Experimental results

When Be (hexagonal) is measured, the melting point is 1280 °C.